Task: give the experimental result for UO2 (on heating, 1073 to 1473 K).
Answer: linear thermal expansion coefficient 13 10⁻⁶/K

Task: give the experimental result for Zn2SiO4 (R-3, willemite, in the basal plane, 100 K).
Answer: linear thermal expansion coefficient -2 10⁻⁶/K

Task: give the experimental result for Zr (α, along c, 473 K).
Answer: linear thermal expansion coefficient 8.9 10⁻⁶/K

Task: give the experimental result for Ni0.76Al0.24 (1000 K).
Answer: linear thermal expansion coefficient 17 10⁻⁶/K

Q: What linear thermal expansion coefficient has been measured for CsCl (293 K)?
A: 46 10⁻⁶/K.

Q: What linear thermal expansion coefficient has been measured for La0.9Sr0.1MnO3?
A: 12 10⁻⁶/K.

Task: give the experimental result for Ag (330.65 K).
Answer: linear thermal expansion coefficient 19 10⁻⁶/K

Q: What linear thermal expansion coefficient has been measured for PbTe (cubic, 77 to 300 K)?
A: 20 10⁻⁶/K.

Task: give the experimental result for RbF (Fm-3m, rock-salt).
Answer: linear thermal expansion coefficient 27 10⁻⁶/K

Q: What linear thermal expansion coefficient has been measured for ZnF2 (P42/mnm, rutile, along c, 298 K)?
A: 12 10⁻⁶/K.

Task: give the experimental result for CaF2 (Fm-3m, fluorite, 273 to 373 K).
Answer: linear thermal expansion coefficient 19 10⁻⁶/K

Q: What linear thermal expansion coefficient has been measured for Ca2Th(Si8O20) (tetragonal, along a, 573 K)?
A: 0.5 10⁻⁶/K.